Measured properties

## Au (for Au, 1100 to 1300 K)
Lab-measured results
diffusion prefactor D0: 0.11 cm²/s

## Si (for Te, 1173 to 1523 K)
Lab-measured results
diffusion prefactor D0: 0.5 cm²/s

## Co0.9974Si0.0026 (for Ni, 1465 to 1570 K)
Lab-measured results
diffusion prefactor D0: 0.1 cm²/s

## Fe (Fm-3m, γ, for Mo)
Lab-measured results
diffusion prefactor D0: 0.068 cm²/s

## PbSe (doped 0.5 mol% Bi2Se3, for Pb)
Lab-measured results
diffusion prefactor D0: 0.045 cm²/s

## HgSe (for Sb, 813 to 903 K)
Lab-measured results
diffusion prefactor D0: 6.3e-05 cm²/s

## Ti (Im-3m, polycrystal, β, for U, 1173 to 1673 K)
Lab-measured results
diffusion prefactor D0: 0.00051 cm²/s

## Cu0.72Zn0.28 (α, intrinsic diffusion coefficient in alloy, for Zn, 973 to 1183 K)
Lab-measured results
diffusion prefactor D0: 2.1 cm²/s

## Co0.211Ni0.789 (polycrystal, contains 0.1-0.2% Mg, for Ni, 1433 to 1683 K)
Lab-measured results
diffusion prefactor D0: 0.45 cm²/s

## CsCl (vacancies plus vacancy pairs, for Cs, 633 to 733 K)
Lab-measured results
diffusion prefactor D0: 1.1 cm²/s

## Pd0.98V0.02 (for T)
Lab-measured results
diffusion prefactor D0: 0.0047 cm²/s

## Li (polycrystal, for Cd, 353 to 447 K)
Lab-measured results
diffusion prefactor D0: 2.35 cm²/s

## Pd0.8Ag0.2 (for T)
Lab-measured results
diffusion prefactor D0: 0.0056 cm²/s

## Ag0.935Cd0.065 (tracer diffusion in homogeneous alloy; percentages taken as atomic, for Ag, 844 to 1181 K)
Lab-measured results
diffusion prefactor D0: 0.31 cm²/s

## U (beta, for U, 963 to 1023 K)
Lab-measured results
diffusion prefactor D0: 0.014 cm²/s

## Fe0.485Al0.515 (B2, single-exponential fit, for Fe)
Lab-measured results
diffusion prefactor D0: 18200 cm²/s

## GaSb (for Te)
Lab-measured results
diffusion prefactor D0: 0.00038 cm²/s

## W (for C, 1773 to 2073 K)
Lab-measured results
diffusion prefactor D0: 0.00345 cm²/s

## Nb (low hydrogen concentration, for T, 223 to 303 K)
Lab-measured results
diffusion prefactor D0: 0.00045 cm²/s

## Pt (for Au, 850 to 1265 K)
Lab-measured results
diffusion prefactor D0: 0.13 cm²/s

## Co0.89Ni0.11 (for Co, 1436 to 1666 K)
Lab-measured results
diffusion prefactor D0: 2.52 cm²/s

## Fe0.92Zn0.08 (interdiffusion, for Zn, 1068 to 1169 K)
Lab-measured results
diffusion prefactor D0: 6.2 cm²/s

## Au (for Fe, 973 to 1323 K)
Lab-measured results
diffusion prefactor D0: 0.19 cm²/s

## Cd (P63/mmc, hcp, for Cd, in the basal plane, 420 to 600 K)
Lab-measured results
diffusion prefactor D0: 0.183 cm²/s